Experimental results

| formula | thermal conductivity [W/(m K)], measured |
|---|---|
| Rh (573 K) | 137 |
| Yb0.06Y2.94Al5O12 (98 K) | 33.8 |
| ZrC (Fm-3m, cubic, NaCl-type) | 20.93 |
| CaF2 (crystal 1 of 2, 383 K) | 7.1 |
| PbS (2e+18 carriers per cm³, n-type, 77 K) | 8 |
| W (273 K) | 159.2 |
| ThO2 (sample density 9.11 g/cm3, 300 K) | 13 |
| Bi2Te3 (film, 1.5 at% Ni-doped, electrodeposited, fine-grained) | 0.56 |